By experiment, one obtains for Hg0.847Tl0.153 a superconducting temperature of 4.1 K.
Measurements on Ga3Zr5 (P63/mcm, D8_8 (Mn5Si3 type)) yield a superconducting temperature of 3.8 K.